{"formula": "Ir (standard enthalpy of formation of gaseous atoms)", "source": "experimental", "cohesive energy [kcal/mol]": 155}
{"formula": "Nd (sublimation enthalpy at 25 C, 298 K)", "source": "experimental", "cohesive energy [kcal/mol]": 76.7}
{"formula": "BaCl2", "source": "experimental", "cohesive energy [kcal/mol]": 312}
{"formula": "Sr (heat of sublimation)", "source": "experimental", "cohesive energy [kcal/mol]": 39}
{"formula": "Os (at 298.15 K or the melting point, not 0 K)", "source": "experimental", "cohesive energy [kcal/mol]": 187}
{"formula": "K2O (Fm-3m, antifluorite)", "source": "experimental", "cohesive energy [kcal/mol]": 189.2}
{"formula": "Sb (sublimation enthalpy at 298 K, 298 K)", "source": "experimental", "cohesive energy [kcal/mol]": 60.8}
{"formula": "Zn (heat of sublimation to atoms at 25 C, 298 K)", "source": "experimental", "cohesive energy [kcal/mol]": 31.2}
{"formula": "Mg (heat of vaporization to atoms)", "source": "experimental", "cohesive energy [kcal/mol]": 35.9}
{"formula": "Cu (standard enthalpy of atomization at 298 K, 298 K)", "source": "experimental", "cohesive energy [kcal/mol]": 81.52}
{"formula": "Ca", "source": "experimental", "cohesive energy [kcal/mol]": 46}
{"formula": "Ta (enthalpy of formation of gaseous atoms, 298 K)", "source": "experimental", "cohesive energy [kcal/mol]": 187}